Reported measurements

- Al(OH)3 (beta trihydrate): static permittivity (measured) 9.4
- LaNbO4 (ceramic, microwave frequency): static permittivity (measured) 20
- BaNb2O6 (ceramic, orthorhombic, at microwave frequencies): static permittivity (measured) 30
- CdSe (unclamped, in the basal plane): static permittivity (measured) 9.7
- Pr0.1Gd0.9TiNbO6 (ceramic, at microwave frequency): static permittivity (measured) 21
- MgSO4(H2O)7 (orthorhombic, static; vertical axis, along c): static permittivity (measured) 8.28
- Al2O3 (ceramic, 99.5% purity, at 8.5 GHz, 573 K): static permittivity (measured) 9.61
- BaTiO3 (ceramic, at 1 MHz, commercial ceramic, 299 K): static permittivity (measured) 1143
- MgAl2O4 (Fd-3m, spinel): static permittivity (measured) 9.2
- MgO (Fm-3m, rock-salt, approximate value): static permittivity (measured) 10
- SiO2 (quartz, constant stress, along c, 298 K): static permittivity (measured) 4.6
- InSb (F-43m, zincblende, low frequency): static permittivity (measured) 17.9
- Ba3Ti5Nb3Ta3O28 (ceramic, at 4.8 GHz): static permittivity (measured) 40
- Ta2O5 (film, reactively sputtered, approximate): static permittivity (measured) 16
- Ag2SO4(NH3)4 (P-421c, in the basal plane, 293 K): static permittivity (measured) 6.85
- Pb(Zn0.3333Nb0.6667)O3 (along [111]): static permittivity (measured) 900